In the laboratory, LaFeO3 (orthorhombic) shows a unit cell of c = 5.553 Å. According to lab measurements, Ca8(HPO4)2(PO4)4(H2O)5 (triclinic) has a unit cell of a = 19.692 Å, b = 9.523 Å, c = 6.835 Å. According to lab measurements, Ni (cubic) has a unit cell of a = 3.525 Å. According to lab measurements, CeRhGe3 (I4mm, BaNiSn3 type) has a unit cell of a = 4.402 Å. According to lab measurements, Cr3C2 (Cr3C2 type (D5_10), Pbnm setting) has a unit cell of a = 11.48 Å, b = 5.53 Å, c = 2.83 Å. In the laboratory, Cs3Cr2Cl9 (hexagonal cell) shows a unit cell of a = 7.22 Å, c = 17.93 Å. According to lab measurements, BaMn0.2Co0.8O2.80 (P-3m1, 5H) has a unit cell of a = 5.672 Å, c = 11.881 Å. In the laboratory, Hf2TlC (P63/mmc, Cr2AlC type (H-phase)) shows a unit cell of a = 3.32 Å, c = 14.63 Å. In the laboratory, Sm2(MoO4)3 (La2(MoO4)3 type) shows a unit cell of a = 5.23 Å, c = 11.64 Å. According to lab measurements, KBe(NH2)3 has a unit cell of a = 12.88 Å, b = 11.21 Å, c = 13.19 Å. According to lab measurements, DyTiO3 (orthorhombic perovskite) has a unit cell of a = 5.361 Å, c = 7.647 Å. According to lab measurements, CrS (monoclinic) has a unit cell of a = 3.83 Å, b = 5.91 Å, c = 6.09 Å.